According to lab measurements, MgTl (CsCl type) has a unit cell of a = 3.63 Å.

According to lab measurements, Co3C has a unit cell of a = 4.44 Å, b = 4.99 Å, c = 6.71 Å.

In the laboratory, RbMnF4(H2O) (C2/c setting, 298 K) shows a unit cell of a = 13.93 Å, b = 6.47 Å, c = 10.63 Å.

In the laboratory, (NH4)2MoOBr5 shows a unit cell of a = 14.28 Å, b = 10.49 Å, c = 7.32 Å.